Laboratory data

compound, source, longitudinal speed of sound [km/s]
"B4C (ceramic, hot-pressed, 97% purity, about 99% dense, unstressed, 298 K)", lab-measured, 14.15
Cd, lab-measured, 2.8